Reported measurements

In the laboratory, Ni (fcc, 99.9% purity, guide value) shows a resistivity of 7 μΩ cm.
According to lab measurements, Sn (approximate value, technical metal, 293 K) has a resistivity of 11 μΩ cm.